Values from experiment

- Ni0.776Fe0.224 (78.5% Ni, taken as weight percent): resistivity (experimental) 16 μΩ cm
- Cd (conductivity, 373 K): resistivity (experimental) 10 μΩ cm